Values from experiment

CuCl2 by measurement -> Curie-Weiss temperature -78 K
HoMnO3 (hexagonal, rare-earth sublattice, Curie-Weiss fit below the Mn Néel temperature TN1) by measurement -> Curie-Weiss temperature -8 K
FeCl2 by measurement -> Curie-Weiss temperature 20 K
TbRhSi (Pnma, TiNiSi type) by measurement -> Curie-Weiss temperature 48 K